KNO3 (293 K) by measurement -> static permittivity 5
SrTiO3 (ceramic, at 10 kHz, pellet sintered at 1100 C, powder from oxalate pyrolysis, 298 K) by measurement -> static permittivity 363